Reported measurements

[measured] CoFe2O4 (ceramic, peak value, ball-milled powder, sintered 1350 C 24 h, not field-annealed): saturation magnetostriction = -200 10⁻⁶
[measured] Co (polycrystal, 298 K): saturation magnetostriction = -62 10⁻⁶
[measured] Fe2O3 (P4132, γ (maghemite), 298 K): saturation magnetostriction = -5 10⁻⁶
[measured] Fe0.832Al0.168 (polycrystal, untextured, slowly cooled from 750 C, 298 K): saturation magnetostriction = 18 10⁻⁶
[measured] Fe (alpha, along [111]): saturation magnetostriction = -21 10⁻⁶
[measured] CrO2 (powder, tetragonal, typical recording particles): saturation magnetostriction = 1 10⁻⁶
[measured] Ni (longitudinal saturation value, crystalline pure Ni): saturation magnetostriction = -35 10⁻⁶
[measured] Fe3O4 (magnetite): saturation magnetostriction = 35 10⁻⁶